Values from experiment

[measured] Ni50Mn30Ga20 (approximate; coincides with martensite-austenite transition on heating): Curie temperature = 370 K
[measured] SmFe11TiN (I4/mmm, ThMn12 type, N content approximate): Curie temperature = 743 K
[measured] Fe0.5Mn0.1Al0.4 (disordered bcc, susceptibility peak; re-entrant spin glass below about 31 K): Curie temperature = 203 K
[measured] USeTe (Pnma, PbCl2 type): Curie temperature = 83 K
[measured] MgFe2O4 (Fd-3m, polycrystal, spinel, slowly cooled): Curie temperature = 715 K
[measured] MnSb (P63/mmc, NiAs structure): Curie temperature = 580 K
[measured] La0.5Eu0.1Ca0.3Sr0.1MnO3 (Pnma, ceramic, orthorhombic perovskite): Curie temperature = 175 K
[measured] ErNi0.90Al1.10 (P-62m, Fe2P type): Curie temperature = 16 K
[measured] ErRh4B4 (approximate, reentrant transition to ferromagnetic normal state): Curie temperature = 0.9 K
[measured] Er3Cr0.25Fe4.75O12: Curie temperature = 520 K
[measured] TbFe10Si2 (I4/mmm, ThMn12 type): Curie temperature = 585 K
[measured] YCo11Ti (I4/mmm, ThMn12 type): Curie temperature = 943 K